| compound | melting point [°C], experimental |
|---|---|
| NaSmF4 (hexagonal, incongruent) | 834 |